Experimental results

Task: give the experimental result for Ni0.7Zn0.3Fe2O4 (Fd-3m, ceramic, spinel, spinel phase in composite sintered at 1200 C).
Answer: unit cell a = 8.379 Å

Q: What unit cell has been measured for Fe2VSi (tetragonal, 10 K)?
A: a = 5.688 Å, c = 5.623 Å.

Q: What unit cell has been measured for YbO (powder, fcc, synthesised at high pressure and quenched, Nelson-Riley extrapolation)?
A: a = 4.877 Å.

Q: What unit cell has been measured for LaIrGe3?
A: a = 4.434 Å, c = 10.064 Å.